By experiment, one obtains for ZrO2 (α, 298 K) a heat capacity of 56 J/(mol K).

By experiment, one obtains for Na (298.15 K) a heat capacity of 28 J/(mol K).

Measurements on Fe (288 K) yield a heat capacity of 27 J/(mol K).

Measurements on Cr2O3 (298 K) yield a heat capacity of 128 J/(mol K).